Values from experiment

According to lab measurements, PbTe (halite, 298 K) has an electron mobility of 1600 cm²/(V s). According to lab measurements, GaAs (pure, 298 K) has an electron mobility of 8500 cm²/(V s). In the laboratory, GaN (F-43m, film, 5e+19 carriers per cm³, zincblende, n-type, Si-doped, MBE-grown, Hall, 298 K) shows an electron mobility of 75 cm²/(V s). In the laboratory, SiC (P63mc, film, 1e+20 carriers per cm³, 6H, N-doped, homoepitaxial, Hall) shows an electron mobility of 20 cm²/(V s). According to lab measurements, In0.53Ga0.47As (n-type, donor density 1e17 cm-3, 300 K) has an electron mobility of 7000 cm²/(V s). In the laboratory, InSb (high-purity, undoped) shows an electron mobility of 80000 cm²/(V s). In the laboratory, GaN (film, 8e+14 carriers per cm³, n-type, undoped, closely compensated, as grown by MOCVD, Hall, 298 K) shows an electron mobility of 43 cm²/(V s). In the laboratory, GaAs (low-field, 500 K) shows an electron mobility of 5000 cm²/(V s). In the laboratory, BaSnO3 (La-doped, flux-grown, highest reported, Hall, 298 K) shows an electron mobility of 320 cm²/(V s). In the laboratory, PbS (impurity-free, nondegenerate, Hall, 300 K) shows an electron mobility of 500 cm²/(V s). According to lab measurements, PbTe (altaite) has an electron mobility of 2100 cm²/(V s). According to lab measurements, Si0.14Ge0.86 (1.9e+15 carriers per cm³) has an electron mobility of 525 cm²/(V s). According to lab measurements, AlSb (298 K) has an electron mobility of 200 cm²/(V s). According to lab measurements, InP (film, 5e+13 carriers per cm³, n-type, undoped epitaxial layer, MOCVD, Hall, 77 K) has an electron mobility of 297000 cm²/(V s). In the laboratory, InAs (film, 6.3e+18 carriers per cm³, 0.2 um thin layer on GaAs 8 degrees off, Hall) shows an electron mobility of 2800 cm²/(V s). According to lab measurements, GaAs (n-type, Si-contaminated, not high purity, 300 K) has an electron mobility of 3290 cm²/(V s).